Measured properties

Be3Al2Si6O18 (beryl, dilute Fe2+ impurity, octahedral site, for Fe, 298 K) by measurement -> quadrupole splitting 2.7 mm/s
Fe5(PO3OH)2(PO4)2(H2O)4 (powder, hureaulite, Fe(3) site, for Fe, 295 K) by measurement -> quadrupole splitting 2.533 mm/s
FeTiO3 (ilmenite, natural mineral, minor phase in norite, for Fe, 298 K) by measurement -> quadrupole splitting 0.73 mm/s
Fe(OH)2 (dispersed on carbon electrode in 4 M KOH at -1.1 V, for Fe) by measurement -> quadrupole splitting 2.89 mm/s
BaRuO4(H2O) (for Ru, 4.2 K) by measurement -> quadrupole splitting 0.44 mm/s
KMg1.6Fe1.2Mn0.1Ti0.1AlSi3O10(OH)2 (mica, octahedral Fe2+, 59% of area, for Fe, 298 K) by measurement -> quadrupole splitting 2.52 mm/s
PbSnF4 (α, Sn(II) doublet, for Sn, 298 K) by measurement -> quadrupole splitting 1.56 mm/s
SrFe10O19 (P63/mmc, powder, magnetoplumbite, 12k site, nominal Fe-deficient composition, for Fe, 298 K) by measurement -> quadrupole splitting 0.39 mm/s
Cu0.5Co0.5Fe1.99Gd0.01O4 (powder, spinel, A site, magnetic sextet, for Fe, 298 K) by measurement -> quadrupole splitting 0.0151 mm/s
YSr2Cu2.78Fe0.01(SO4)0.21O7 (Pmmm, polycrystal, species B, fivefold pyramidal Cu(1) site, for Fe, 298 K) by measurement -> quadrupole splitting 1.04 mm/s
YCo3FeB (6i site, for Fe, 78 K) by measurement -> quadrupole splitting 1.18 mm/s
Fe2Al4Si5O18 (cordierite, main Fe2+ doublet, octahedral site, for Fe, 298 K) by measurement -> quadrupole splitting 2.3 mm/s
Fe6(OH)12CO3 (green rust GR1, Fe(III) doublet D3, for Fe, 78 K) by measurement -> quadrupole splitting 0.43 mm/s
FeC0.082 (Fm-3m, austenite, Fe with one nearest C (random-model fit), for Fe) by measurement -> quadrupole splitting 0.67 mm/s
Fe(BF4)2(H2O)6 (deuterated, for Fe, 298 K) by measurement -> quadrupole splitting 1.31 mm/s
Fe3Al4(PO4)4(OH)6(H2O)2 (gormanite, Fe2+, Fe site, 12% area, natural mineral, for Fe, 298 K) by measurement -> quadrupole splitting 2.54 mm/s
FeOOH (γ, lepidocrocite, for Fe) by measurement -> quadrupole splitting 0.55 mm/s
NaMg1.6Fe1.4Al6(BO3)3Si6O18(OH)4 (R3m, tourmaline (dravite-schorl), Fe2+ at Y site, doublet of 12.1% area, for Fe, 298 K) by measurement -> quadrupole splitting 2.561 mm/s
FeCO3 (R-3c, polycrystal, siderite, for Fe, 295 K) by measurement -> quadrupole splitting 1.87 mm/s
GdIr2 (for Ir) by measurement -> quadrupole splitting 3.58 mm/s
Yb5Fe2B6 (Fe1 6c site, for Fe, 80 K) by measurement -> quadrupole splitting 0.12 mm/s
Fe3O4 (powder, magnetite, spinel, B site, magnetic sextet, prepared from ferrous chloride, for Fe) by measurement -> quadrupole splitting 0.02 mm/s
TeCl4 (for Te, 77 K) by measurement -> quadrupole splitting 4 mm/s
(H3O)Fe3(SO4)2(OH)6 (jarosite, for Fe) by measurement -> quadrupole splitting 1 mm/s